Reported measurements

SmO0.8F0.2FeAs | lab-measured | superconducting temperature 51 K
V3Si (zero resistance) | lab-measured | superconducting temperature 17 K
YBa2Cu3O6.8 (single phase; oxygen content approximate, inferred from Tc) | lab-measured | superconducting temperature 85 K
CeO0.8F0.2FeAs | lab-measured | superconducting temperature 42 K
Tl2Ba2Ca3Cu4O12 (I4/mmm) | lab-measured | superconducting temperature 108 K
Li0.8Ti2O4 | lab-measured | superconducting temperature 12 K
Ge13Rh4Sc3 (cP40 (Pr3Rh2Sn13 type)) | lab-measured | superconducting temperature 1.9 K
Nd2CuO3.8F0.2 (polycrystal) | lab-measured | superconducting temperature 20 K
Tl (P63/mmc, α, A3) | lab-measured | superconducting temperature 2.4 K
Rh2Ga9 (distorted Co2Al9 type) | lab-measured | superconducting temperature 1.9 K
Nb2PdS5 (approximate) | lab-measured | superconducting temperature 6 K
U0.9853Gd0.0147Be13 | lab-measured | superconducting temperature 0.42 K
Al3Os | lab-measured | superconducting temperature 5.9 K
Rh0.23Zr0.77 | lab-measured | superconducting temperature 9 K
Tl7Sb2 | lab-measured | superconducting temperature 5.2 K
V | lab-measured | superconducting temperature 5.4 K